Reported measurements

According to lab measurements, Ag (cubic cell edge, two-digit value) has a unit cell of a = 4.1 Å. In the laboratory, SiO2 (tridymite, hexagonal, above 117 °C) shows a unit cell of a = 5 Å, c = 8.26 Å. According to lab measurements, Mn3O4 (tetragonally distorted spinel, pseudocubic spinel cell, c/a 1.160, quenched from 1400 C in 0.001 atm O2) has a unit cell of a = 8.138 Å. In the laboratory, MoO3 (orthorhombic) shows a unit cell of b = 13.8 Å, c = 3.7 Å. According to lab measurements, Rb1.5K1.5C60 (powder, fcc, nominal composition) has a unit cell of a = 14.341 Å. In the laboratory, Ce2(MoO4)3 (La2(MoO4)3 type) shows a unit cell of a = 5.34 Å, c = 11.8 Å. According to lab measurements, Ce3Ge4IrRh3 (U3Ni4Si4 type) has a unit cell of a = 4.084 Å, b = 4.244 Å, c = 25.04 Å. According to lab measurements, ZrF4 has a unit cell of a = 9.57 Å, b = 9.93 Å, c = 7.73 Å. According to lab measurements, GaN (P63mc, film, wurtzite, strain-free thick layer) has a unit cell of a = 3.189 Å, c = 5.185 Å. In the laboratory, LiAlSiO4 (R-3, eucryptite) shows a unit cell of a = 13.48 Å, c = 9.001 Å. In the laboratory, UAl3 (Pm-3m, L1_2) shows a unit cell of a = 4.262 Å. In the laboratory, KCaF3 (perovskite, monoclinic pseudocubic doubled cell, 8 formulas) shows a unit cell of a = 8.742 Å.